Measured properties

As measured, PbTiO3 (P4mm, tetragonal perovskite, approximate; tetragonal to cubic paraelectric) is found to have a ferroelectric Curie temperature of 770 K.